Laboratory data

By experiment, one obtains for RbIn(SO4)2(H2O)12 (at 589 nm, alum, relative to air, 276 to 286 K) a refractive index of 1.4638.

Measurements on Na3(NO3)(SO4)(H2O) (P21/m, at 589 nm, darapskite, least principal value) yield a refractive index of 1.388.